By experiment, one obtains for Ca5Si6O17(H2O)5 (tobermorite 11A MDO2, B11m setting, unique axis c, gamma 123.25 deg) a unit cell of a = 6.74 Å, b = 7.38 Å, c = 22.49 Å. Measurements on CoCr2O4 (Fd-3m, powder, spinel, formed by hydrogen reduction of Co-rich spinel) yield a unit cell of a = 8.33 Å. By experiment, one obtains for Pb2P2S6 (monoclinic) a unit cell of a = 6.61 Å. By experiment, one obtains for Co2Y3 a unit cell of a = 12.25 Å, b = 9.39 Å, c = 3.98 Å. Measurements on Cs4Zn3F10 yield a unit cell of a = 6.23 Å, b = 14.65 Å, c = 13.9 Å. By experiment, one obtains for W2C a unit cell of a = 2.99 Å, c = 4.73 Å. By experiment, one obtains for LiRh3 (powder, Ir3Li type) a unit cell of a = 2.66 Å, b = 8.6 Å, c = 4.66 Å. By experiment, one obtains for Tl2S (carlinite) a unit cell of a = 12.12 Å, c = 18.18 Å. Measurements on TiTe2 (hexagonal) yield a unit cell of a = 3.78 Å, c = 6.55 Å. By experiment, one obtains for Li3.45Si0.45P0.55S4 (P42/nmc, powder, Li10GeP2S12 type, 298 K) a unit cell of a = 8.67 Å, c = 12.54 Å. Measurements on Sb2O3 (Fd-3m, senarmontite) yield a unit cell of a = 11.15 Å. Measurements on Sr(In0.5U0.5)O3 (Fm-3m, (NH4)3FeF6 type) yield a unit cell of a = 8.33 Å. Measurements on FeF2(H2O)4 (R-3m, trigonal) yield a unit cell of a = 9.5 Å, c = 4.82 Å. By experiment, one obtains for Y2FeBe2Si2O10 (gadolinite) a unit cell of b = 7.53 Å, c = 9.87 Å. Measurements on Pb5As9S18 (centric baumhauerite) yield a unit cell of a = 22.78 Å, b = 8.33 Å, c = 7.9 Å. By experiment, one obtains for AlAs (F-43m, zincblende (B3)) a unit cell of a = 5.64 Å. Measurements on LiNbO3 (trigonal, 298 K) yield a unit cell of a = 5.15 Å. By experiment, one obtains for CdGaF5 (CaFeF5 type) a unit cell of b = 9.82 Å, c = 7.49 Å. Measurements on GaSe (P63/mmc, β (GaS type), β assignment uncertain) yield a unit cell of a = 3.76 Å. By experiment, one obtains for TlAsS2 (lorandite) a unit cell of a = 6.11 Å, b = 11.33 Å, c = 12.27 Å. Measurements on HfW2O8 (cubic, 91 K) yield a unit cell of a = 9.15 Å. By experiment, one obtains for Mn2Ga5 (Mn2Hg5 type) a unit cell of a = 8.8 Å, c = 2.69 Å. Measurements on CaCl2(NH3)2 (powder) yield a unit cell of a = 6 Å, b = 7.83 Å, c = 12.35 Å. Measurements on C (graphite, 298 K) yield a unit cell of a = 2.46 Å, c = 6.7 Å. By experiment, one obtains for Ba0.6K0.4BiO3 (Pm-3m, cubic perovskite) a unit cell of a = 4.29 Å. Measurements on AgF (Fm-3m, rock-salt) yield a unit cell of a = 4.94 Å. Measurements on Cs2MnSnTe4 (orthorhombic, 203 K) yield a unit cell of a = 6.82 Å, b = 15.06 Å, c = 25.97 Å. By experiment, one obtains for Mn2O3 (I41/amd, gamma, large spinel-type cell) a unit cell of a = 8.15 Å, c = 9.44 Å. Measurements on NpF3 (P-3c1, powder, LaF3 type, along a) yield a unit cell of a = 7.13 Å. Measurements on InAs (F-43m, zincblende, 298 K) yield a unit cell of a = 6.07 Å. Measurements on Tl (P63/mmc, hcp, form stable below 230 C) yield a unit cell of a = 3.45 Å, c = 5.51 Å. Measurements on HfS3 (ZrSe3 type) yield a unit cell of a = 5.09 Å, b = 3.6 Å, c = 8.97 Å.